{"formula": "Mn3O4 (triangular moment arrangement)", "source": "measured", "magnetic order": "ferrimagnetic"}
{"formula": "Sm0.45Sr0.55MnO3 (Pnma, Mn spins, insulating)", "source": "measured", "magnetic order": "antiferromagnetic"}
{"formula": "Mn3Sn (inverse triangular spin structure)", "source": "measured", "magnetic order": "antiferromagnetic"}
{"formula": "Ni2MnGe", "source": "measured", "magnetic order": "ferromagnetic"}